Reported measurements

compound & method & unit cell \\
\hline
Na4Ge9O20 (I41/a) & experiment & a = 15.026 Å, c = 7.397 Å \\
DyFeAsO0.9F0.1 (P4/nmm, ZrCuSiAs type, F content approximate) & experiment & a = 3.843 Å, c = 8.284 Å \\